Experimental results

formula	elastic constant C44 (measured) [GPa]
Ag2Al (P63/mmc, hcp, adiabatic, 298 K)	34
NH4Ga(SO4)2(H2O)12 (alum)	8.1
ZnO (P63mc, zincite, 298 K)	44
KBr (Fm-3m, rock salt)	5.1
FeS2 (pyrite, 473 K)	103
MgO (298 K)	155
H2O (ice, adiabatic, artificial ice, 257 K)	3
Mg1.89Si0.97H0.33O4 (Fd-3m, hydrous ringwoodite (γ), hydrous, 2.2 wt% H2O)	117